Reported measurements

compound & method & density [g/cm³] \\
\hline
KCa4B22O32(OH)10Cl(H2O)4 (P1, volkovskite, measured specific gravity) & experiment & 2.27 \\